formula, source, Curie-Weiss temperature [K]
NiCl2 (CdCl2 type), experimental, 67
UO2Cl, experimental, -95
Zn0.2Ni0.8Cr2O4, experimental, -510
"La1.85Sr0.15Cu0.9775Ga0.0225O4 (low-temperature Curie-Weiss fit with constant term, within 1 K)", experimental, 0